Experimental results

[lab-measured] SiO2 (P3121, powder, α-quartz, 78 K): unit cell = a = 4.903 Å, c = 5.4 Å
[lab-measured] UGa (UGa type): unit cell = b = 7.6 Å, c = 9.42 Å
[lab-measured] SiO2 (low tridymite): unit cell = a = 9.9 Å, b = 17.1 Å, c = 16.3 Å
[lab-measured] Li2B3PO8 (triclinic): unit cell = a = 8.697 Å, b = 10.735 Å, c = 12.828 Å
[lab-measured] (Mg0.75Fe0.25)2SiO4 (Fd-3m, spinel): unit cell = a = 8.122 Å
[lab-measured] Cd0.2Zn0.8S (film, cubic, nanocrystalline, about 2 nm crystallites, single broad peak): unit cell = a = 5.499 Å
[lab-measured] Cr0.68Se (P3m1, powder, T' (trigonal, P3m1)): unit cell = a = 3.612 Å, c = 5.775 Å
[lab-measured] NaNbO3 (monoclinic, pseudo-cubic subcell, synthetic, 298 K): unit cell = a = 3.909 Å, b = 3.871 Å, c = 3.909 Å
[lab-measured] HgS (cinnabar): unit cell = a = 4.146 Å, c = 9.497 Å
[lab-measured] LiMn1.5Ga0.5O4 (Fd-3m, powder, spinel, nominal composition): unit cell = a = 8.211 Å
[lab-measured] Hg3In2Te6 (cubic, sphalerite type, high-temperature modification, disordered): unit cell = a = 6.289 Å
[lab-measured] SrMg4: unit cell = a = 10.51 Å, c = 28.36 Å
[lab-measured] ErPd3S4 (Pm-3n, powder, NaPt3O4 type): unit cell = a = 6.624 Å
[lab-measured] TbGaO3 (orthorhombic): unit cell = a = 5.307 Å, b = 5.531 Å, c = 7.578 Å
[lab-measured] GdSi2 (orthorhombic): unit cell = a = 4.09 Å, b = 4.01 Å
[lab-measured] BiI3 (R-3): unit cell = a = 7.52 Å, c = 20.7 Å
[lab-measured] Sm2O2SO4 (powder, orthorhombic): unit cell = c = 13.03 Å
[lab-measured] Mn1.56Zn0.96Sn0.48O4 (I41/amd, hausmannite type, quenched from 1100 C): unit cell = c = 9.021 Å
[lab-measured] Nd2O2SO4 (powder, orthorhombic): unit cell = c = 13.22 Å
[lab-measured] Fe2O3 (Fd-3m, maghemite): unit cell = a = 8.31 Å
[lab-measured] K2NaBi(NO2)6: unit cell = a = 10.88 Å
[lab-measured] Ga9Ni13 (Ga9Ni13 type): unit cell = b = 7.894 Å, c = 8.478 Å
[lab-measured] Ir0.49Al0.51 (Pm-3m, B2, nominal composition, reactive hot pressed): unit cell = a = 2.981 Å
[lab-measured] Na3AlF6 (cryolite, monoclinic): unit cell = a = 5.4 Å, b = 5.6 Å, c = 7.776 Å
[lab-measured] Cu2MnGeS4 (orthorhombic): unit cell = a = 7.616 Å
[lab-measured] Ca0.5NiBP2O8(H2O)3 (hexagonal): unit cell = a = 9.371 Å, c = 15.726 Å
[lab-measured] Y2Co14BH2.3 (P42/mnm, tetragonal, 298 K): unit cell = a = 8.65 Å, c = 11.71 Å
[lab-measured] NbC0.85H0.39 (fcc): unit cell = a = 4.458 Å
[lab-measured] AgLa3SiS7 (hexagonal): unit cell = c = 5.785 Å
[lab-measured] BaSi2O5 (sanbornite): unit cell = a = 7.688 Å, b = 4.629 Å, c = 13.523 Å
[lab-measured] MnGa2S4 (α): unit cell = a = 12.746 Å, b = 22.609 Å, c = 6.394 Å
[lab-measured] Ca2BAsO4(OH)4 (cahnite): unit cell = c = 6.2 Å